## CuO (at 589 nm, tenorite, middle principal value)
Lab-measured results
refractive index: 2.63

## SiO2 (amorphous, at 69.85 nm, glass)
Lab-measured results
refractive index: 0.975

## NaAlSi3O8 (at 589 nm, albite, single value)
Lab-measured results
refractive index: 1.53

## AgCl (at 486.1 nm)
Lab-measured results
refractive index: 2.103

## CuSO4(H2O)5 (P-1, at 589 nm, chalcanthite, greatest principal value)
Lab-measured results
refractive index: 1.546

## SiC (at 632 nm)
Lab-measured results
refractive index: 2.64

## SnO2 (P42/mnm, at 589 nm, cassiterite, natural mineral)
Lab-measured results
refractive index: 2

## K3Zr2H(Si3O9)2(H2O) (at 589 nm, paraumbite, single value for biaxial crystal)
Lab-measured results
refractive index: 1.601

## MgAl2O4 (Fd-3m, polycrystal, at 4000 nm, spinel, 298 K)
Lab-measured results
refractive index: 1.639

## Ca2P2O7 (at 589 nm, monoclinic, middle principal value)
Lab-measured results
refractive index: 1.599

## SiO2 (amorphous, film, LPCVD from SiCl2H2 + N2O at 900 C, contains Cl)
Lab-measured results
refractive index: 1.46

## Si (at 1200 nm)
Lab-measured results
refractive index: 3.5

## ZnO (powder, pigment, mean index)
Lab-measured results
refractive index: 2.02

## Ca3Fe2(SiO4)3 (at 589 nm, andradite)
Lab-measured results
refractive index: 1.88

## CuSO4(H2O)5 (at 589 nm, chalcanthite, triclinic, middle principal value)
Lab-measured results
refractive index: 1.5368

## Li(N2H5)BeF4 (at 1060 nm, along a, 298 K)
Lab-measured results
refractive index: 1.3962